Values from experiment

As2O3 (claudetite, 298.15 K) | measured | standard entropy 117 J/(mol K)
AlI3 (298 K) | measured | standard entropy 196.1 J/(mol K)
VO0.86 (298 K) | measured | standard entropy 32.28 J/(mol K)
C (graphite, 298 K) | measured | standard entropy 5.6978 J/(mol K)
BaSO4 (barite, 298 K) | measured | standard entropy 128.6 J/(mol K)
BN (298 K) | measured | standard entropy 14.79 J/(mol K)
NiSO4(H2O)6 (α, green, tetragonal, 298 K) | measured | standard entropy 334.5 J/(mol K)
AsS (β, 298.15 K) | measured | standard entropy 63.5 J/(mol K)
Ba (Im-3m, bcc, 298 K) | measured | standard entropy 62.35 J/(mol K)
Fe2O3 (haematite, 298 K) | measured | standard entropy 87.4 J/(mol K)
AlI3 (hexagonal, 298.15 K) | measured | standard entropy 190 J/(mol K)
Sn (I41/amd, white) | measured | standard entropy 51 J/(mol K)
La (P63/mmc, α, 298 K) | measured | standard entropy 56.902 J/(mol K)
CaHPO4 (298 K) | measured | standard entropy 111 J/(mol K)
Li2SO4(H2O) (P21, 298.15 K) | measured | standard entropy 164 J/(mol K)
HgCl2 (Pnma, 298.15 K) | measured | standard entropy 144.5 J/(mol K)
NaCa2Fe4Al3Si6O22(OH)2 (C2/m, Fe-pargasite, 298 K) | measured | standard entropy 776.1 J/(mol K)
Tl2Se (tetragonal, 298 K) | measured | standard entropy 173.6 J/(mol K)
Ta2C (298 K) | measured | standard entropy 81.6 J/(mol K)
MoC (298 K) | measured | standard entropy 36.67 J/(mol K)
ZrC (298 K) | measured | standard entropy 33.32 J/(mol K)
Fe3O4 (298 K) | measured | standard entropy 143 J/(mol K)
Mo (298 K) | measured | standard entropy 28.56 J/(mol K)
Ca5(PO4)3(OH) (hydroxyapatite, 298 K) | measured | standard entropy 390.4 J/(mol K)